Values from experiment

Task: give the experimental result for Ge (near-intrinsic impurity level, 500 K).
Answer: hole mobility 400 cm²/(V s)

Task: give the experimental result for Si (Fd-3m, diamond, 300 K).
Answer: hole mobility 400 cm²/(V s)

Q: What hole mobility has been measured for HgTe (F-43m, zincblende, 300 K)?
A: 500 cm²/(V s).

Task: give the experimental result for CuGaSe2 (film, 2.7e+15 carriers per cm³, recrystallized with 40 mg AgBr vapour at 500 C, Hall, 298 K).
Answer: hole mobility 5.6 cm²/(V s)

Task: give the experimental result for SnS (300 K).
Answer: hole mobility 65 cm²/(V s)

Q: What hole mobility has been measured for Ge (maximum (intrinsic or purest) value, 300 K)?
A: 1900 cm²/(V s).

Q: What hole mobility has been measured for HgTe (300 K)?
A: 320 cm²/(V s).

Q: What hole mobility has been measured for CuI?
A: 110 cm²/(V s).